{"formula": "BaTiO3 (tetragonal, [111]-poled multidomain, 5.5 um domains, constant stress, along [111], 298 K)", "source": "measured", "static permittivity": 2760}
{"formula": "Al2O3 (ceramic, 99.9% Al2O3, at 1 to 100 kHz, 298 K)", "source": "measured", "static permittivity": 10}
{"formula": "H2O (ice, at 40-80 Hz, 81 K)", "source": "measured", "static permittivity": 3}
{"formula": "Al2O3 (film, anodized film, typical value)", "source": "measured", "static permittivity": 8.5}
{"formula": "InAs (zincblende, 298 K)", "source": "measured", "static permittivity": 15}
{"formula": "Ba0.7Sr0.3Ti0.95Nb0.05O3 (film, 300 nm film, MOD, Au and Pt electrodes)", "source": "measured", "static permittivity": 250}
{"formula": "CaTi0.5Al0.25Ta0.25O3 (ceramic, at 8 GHz)", "source": "measured", "static permittivity": 41}
{"formula": "Zr3N4 (amorphous, film, grown by atomic layer deposition)", "source": "measured", "static permittivity": 36}